Values from experiment

Researchers measured MgSiO3 (enstatite, specific gravity) and found that its density is 3.2 g/cm³.

Researchers measured Na2B4O7(H2O)10 (borax, specific gravity) and found that its density is 1.7 g/cm³.